Q: What unit cell has been measured for Pd6PH0.39?
A: a = 5.68 Å, b = 9.46 Å, c = 8.21 Å.

Task: give the experimental result for Cd(VO)2(PO4)2 (α).
Answer: unit cell a = 5.19 Å, b = 7.96 Å, c = 17.19 Å

Q: What unit cell has been measured for LiI (Fm-3m, rock salt)?
A: a = 6.01 Å.

Q: What unit cell has been measured for Cu2CdGeS4 (orthorhombic)?
A: a = 7.7 Å.

Q: What unit cell has been measured for CeScO3 (orthorhombic perovskite, axis setting with b longest, 298 K)?
A: a = 5.79 Å, b = 8.05 Å, c = 5.63 Å.

Q: What unit cell has been measured for Ru0.5Ni0.5Sb3 (skutterudite)?
A: a = 9.18 Å.

Q: What unit cell has been measured for Cs2ZrBr6 (Fm-3m, K2PtCl6 type)?
A: a = 10.91 Å.

Q: What unit cell has been measured for TaS2?
A: a = 3.31 Å, c = 12.08 Å.